composition, source, refractive index
"(NH4)2Ca(SO4)2(H2O) (at 589 nm, koktaite, middle principal value)", measured, 1.5